Measured properties

KH2PO4 (at 633 nm, tetragonal (-42m), in the basal plane) | lab-measured | refractive index 1.5
MgSiO3 (at 589 nm, enstatite, trace Fe, middle principal value) | lab-measured | refractive index 1.7
Na5P3O10 (at 589 nm, greatest principal value) | lab-measured | refractive index 1.5
AsSe (amorphous, film, at 1240 nm, as evaporated) | lab-measured | refractive index 2.6
NaCr(SiO3)2 (at 589 nm, ureyite (pyroxene), middle principal value) | lab-measured | refractive index 1.8
Cu (at 700 nm) | lab-measured | refractive index 0.15
MgSiF6(H2O)6 (at 486 nm, along c) | lab-measured | refractive index 1.4
VO(OH)2 (at 589 nm, duttonite, greatest principal value) | lab-measured | refractive index 2
SiO2 (amorphous, at 138735 nm) | lab-measured | refractive index 2
Ca2MgSi2O7 (P-421m, at 589 nm, åkermanite, along c) | lab-measured | refractive index 1.6
Fe5(OH)2(PO4)4(H2O)2 (at 589 nm, middle principal value) | lab-measured | refractive index 1.8
MgSO4(H2O)4 (at 589 nm, starkeyite, least principal value) | lab-measured | refractive index 1.5